Experimental results

- InSb (for Te): diffusion prefactor D0 (measured) 2e-07 cm²/s